composition, source, melting point [°C]
BaWO4 (congruent), measured, 1490